Measured properties

Mg1.1333Fe1.8V0.0667O4 (Fd-3m, ceramic, spinel, slowly cooled at 10 C/h, 0 K) by measurement -> saturation moment per atom 0.2 μB
Gd5Si1.01Ge2.99 (monoclinic, in 5.6 T field, 4.5 K) by measurement -> saturation moment per atom 4.1 μB
MnNiSi0.3Ge0.7 (at 20 kOe, 300 K) by measurement -> saturation moment per atom 0.77 μB
La0.66Ca0.33MnO3 (perovskite, bulk ceramics and single crystals, per perovskite cell) by measurement -> saturation moment per atom 0.66 μB
MnFe0.5Cr1.5O4 (spinel) by measurement -> saturation moment per atom 0.11 μB
Zn0.95Co0.05O (film, printed per Co atom; anisotropic, 298 K) by measurement -> saturation moment per atom 0.065 μB
NdFe4As12 (approximate, at 7 T, close to saturation, 2 K) by measurement -> saturation moment per atom 0.14 μB
Nd(Co0.67Fe0.33)9Si2 (I41/amd, polycrystal, BaCd11-derived tetragonal, 4.2 K) by measurement -> saturation moment per atom 1.2 μB